Experimental results

## InAs (F-43m, zincblende, 293 K)
Measured results
unit cell: a = 6.04 Å

## NaNbO3 (Pm-3m, powder, cubic)
Measured results
unit cell: a = 3.91 Å

## BN (hexagonal B12)
Measured results
unit cell: a = 2.51 Å, c = 6.7 Å

## Zn1.5PMo12O40(H2O)29 (Fd-3m, cubic, structure type B)
Measured results
unit cell: a = 23.1 Å

## Tm3Co11B4 (P6/mmm, Ce3Co11B4 type, 298 K)
Measured results
unit cell: c = 9.85 Å

## YbMnO3 (P63cm, powder, hexagonal)
Measured results
unit cell: a = 6.07 Å, c = 11.397 Å

## BaCO3 (witherite)
Measured results
unit cell: b = 8.85 Å

## Al (99.992% purity)
Measured results
unit cell: a = 4.05 Å

## LiPaF5 (I41/a, tetragonal)
Measured results
unit cell: a = 14.97 Å, c = 6.576 Å

## Po (cubic)
Measured results
unit cell: a = 3.37 Å

## Mn5C2 (powder, monoclinic)
Measured results
unit cell: a = 11.673 Å, b = 4.584 Å, c = 5.095 Å

## Pu (Fm-3m, δ, fcc)
Measured results
unit cell: a = 4.637 Å

## Zn0.98Mn0.02O (P63mc, powder, wurtzite)
Measured results
unit cell: a = 3.251 Å, c = 5.206 Å

## UAl4 (body-centered orthorhombic, from solid state reaction)
Measured results
unit cell: a = 4.39 Å, b = 6.25 Å, c = 13.72 Å

## Pb2Ge(SeO3)4 (monoclinic)
Measured results
unit cell: a = 8.971 Å, b = 6.633 Å, c = 9.256 Å

## Si3N4 (P63/m, β)
Measured results
unit cell: a = 7.607 Å, c = 2.911 Å

## Cs2(NpO2)2(SeO4)3 (P-421m)
Measured results
unit cell: a = 9.87 Å, c = 8.14 Å

## Na2SO4(H2O)10 (mirabilite)
Measured results
unit cell: a = 11.48 Å, b = 10.35 Å, c = 12.82 Å

## La2(CO3)3(H2O)8 (orthorhombic)
Measured results
unit cell: a = 8.984 Å, b = 9.58 Å, c = 17 Å

## Ca3.6Na0.3K1.0Sr0.3Al9.5Si26.6O72(H2O)25.5 (heulandite)
Measured results
unit cell: a = 17.715 Å, b = 17.831 Å, c = 7.43 Å

## Mn1.2Zn1.2Sn0.6O4 (Fd-3m, spinel, quenched from 1100 C)
Measured results
unit cell: a = 8.613 Å

## Am2O3 (P-3m1, hexagonal La2O3 type)
Measured results
unit cell: a = 3.817 Å, c = 5.971 Å

## LaCo4B4 (P42/n, 298 K)
Measured results
unit cell: a = 7.151 Å, c = 3.811 Å

## ZnTe (single lattice constant listed, cubic cell)
Measured results
unit cell: a = 6.104 Å